formula	Vickers hardness (experimental) [kgf/mm²]
Mo0.8954Ir0.1046 (77 K)	805
Sm2.6Ca0.31Zr0.32Ga4.68O12 (Ia-3d, (111) face, garnet)	1250
Pt (over 99.5% Pt, no cold reduction)	50
V0.928Ga0.072 (polycrystal, as melted, 311 ppm C)	194
SiO2 (normal to optical axis, 500 g load, in the basal plane)	1103
CuCoFeNiTi0.4 (fcc)	389.2
TiN (film, industrial PVD coating)	2500
Pt (298 K)	40
AlCoCrFeNi (polycrystal, bcc, as-printed by laser powder bed fusion, cracked and porous, 298 K)	465
Ni (film, electrodeposited coating, 200 g load)	217
Pb (film, electrodeposited coating, typical value)	5
UAl3 (298 K)	605
InSb (F-43m, sphalerite, square pyramid, H50)	220
ZrO2 (polycrystal, arc-melted, 50 g load)	666
Mo0.952Hf0.048 (77 K)	490
NbC (carbide grains in as-cast high-chromium white iron, 1.79% Nb, 298 K)	2318